Measured properties

Task: give the experimental result for B (β).
Answer: melting point 2092 °C